Values from experiment

In the laboratory, Ga shows a bulk plasmon energy of 14 eV.
In the laboratory, Mg shows a bulk plasmon energy of 10 eV.
In the laboratory, Sn (I41/amd, film, white tin, from peak of optical loss function Im(1/eps)) shows a bulk plasmon energy of 14 eV.
According to lab measurements, ZnO (P63mc, wurtzite, approximate, cleaved surface in UHV) has a bulk plasmon energy of 19 eV.
In the laboratory, ZrS2 (pi plasmon only, q perpendicular to c, in the basal plane) shows a bulk plasmon energy of 3.9 eV.
According to lab measurements, LaB6 (approximate; conduction-electron plasmon screened by interband transitions, optical loss function peak) has a bulk plasmon energy of 2 eV.
According to lab measurements, C (amorphous) has a bulk plasmon energy of 25 eV.
In the laboratory, Ti2GeC shows a bulk plasmon energy of 21 eV.
According to lab measurements, Nb (higher of two volume plasmons) has a bulk plasmon energy of 21 eV.
According to lab measurements, Cs has a bulk plasmon energy of 2.9 eV.
According to lab measurements, SiO2 (film) has a bulk plasmon energy of 22 eV.
In the laboratory, Mg (approximate value) shows a bulk plasmon energy of 10 eV.